Experimental results

## Na2ZrOSiO4 (at 589 nm, least principal value)
Lab-measured results
refractive index: 1.741

## Ca2FeAl2Si3O12(OH) (P21/m, at 589 nm, epidote, natural, about 0.93 Fe3+ per formula, middle principal value)
Lab-measured results
refractive index: 1.755

## Ca2Fe(PO4)2(H2O)4 (P-1, at 589 nm, anapaite, least principal value)
Lab-measured results
refractive index: 1.602

## PbMoO4 (at 589 nm, wulfenite, single value listed for anisotropic crystal)
Lab-measured results
refractive index: 2.4